Experimental results

- CoSbS (Pca21, willyamite): density (experimental) 7.02 g/cm³
- B2O3 (amorphous, glass, water-free reference density): density (experimental) 1.83 g/cm³
- Sc(OH)3: density (experimental) 2.65 g/cm³
- CsInSiSnSe6 (X-ray density): density (experimental) 4.758 g/cm³
- Ba23Ga8Sb2Se38 (orthorhombic, calculated from X-ray cell): density (experimental) 5.169 g/cm³
- Rb2ZnSn2S6 (monoclinic, X-ray density): density (experimental) 3.569 g/cm³
- KHSi2O5 (288 K): density (experimental) 2.417 g/cm³
- BaTiO3 (cubic, 423 K): density (experimental) 6.035 g/cm³